Experimental results

Experiments find that RbI (503 to 533 K) has a Schottky defect formation energy of 2 eV.
Experiments find that CsBr (Pm-3m, CsCl structure) has a Schottky defect formation energy of 2 eV.
Experiment gives CsI (573 to 773 K) a Schottky defect formation energy of 2.14 eV.
Experiments find that PbBr2 has a Schottky defect formation energy of 1.5 eV.